| compound | density [g/cm³], measured |
|---|---|
| Ca3Fe2Si3O12 (Ia-3d, garnet, 298 K) | 3.86 |
| Pu | 19.4 |
| Y4GeO8 | 5.1 |
| Zn2P2O7 (C2/c, α, directly measured density) | 4.1 |
| PbSnS2 (Pnma, teallite, calculated from X-ray cell) | 6.57 |
| P (yellow, cubic, 298 K) | 1.8 |
| PbSe (Fm-3m, halite) | 8.15 |
| KMg4(PO4)3 (Pnnm, orthorhombic) | 2.898 |
| Ca2FeAl2(OH)(BO3)(Si4O12) (axinite) | 3.3 |
| CrB (tetragonal, theoretical density) | 6.14 |
| NpF6 (Pnma, orthorhombic Pnma, calculated from X-ray cell) | 5 |
| Tl4SnSe3 (calculated from X-ray cell) | 8.43 |
| Si3N4 (ceramic, hot-pressed, typical value) | 3.19 |
| Al2SiO5 (andalusite, specific gravity of mineral) | 3.2 |
| Ni3Al | 7.3 |
| Mo (initial density of shock-wave sample) | 10.2 |